Experimental results

Q: What bulk modulus has been measured for NaF (villiaumite)?
A: 47 GPa.

Q: What bulk modulus has been measured for Na0.62WO3 (perovskite, isothermal, linear P-V fit)?
A: 119 GPa.

Q: What bulk modulus has been measured for Mg0.44Fe0.56O (magnesiowüstite, slightly cation-deficient, contains some Fe3+)?
A: 156 GPa.

Q: What bulk modulus has been measured for CO2 (Pa-3, adiabatic, 150 K)?
A: 6.3 GPa.

Task: give the experimental result for CaMg(CO3)2 (dolomite).
Answer: bulk modulus 95 GPa

Q: What bulk modulus has been measured for Au (300 K)?
A: 167 GPa.

Q: What bulk modulus has been measured for CaWO4 (tetragonal, adiabatic, Hill average of single-crystal elastic constants, 293 K)?
A: 85 GPa.

Q: What bulk modulus has been measured for Mg1.84Fe0.16SiO4 (Imma, wadsleyite, adiabatic)?
A: 171 GPa.